BaPt₄Ge₁₂ has no band gap: it is a metal.

How wide is the band gap in PtS? It's approximately 0.64 eV.

The band gap of UPt₄Ge₁₂ is 0 eV, as it is metallic.

CePt has a band gap of 0 eV. It is a metal.